Values from experiment

Researchers measured Sm (ideal, residual resistivity subtracted, 80 K) and found that its resistivity is 52 μΩ cm.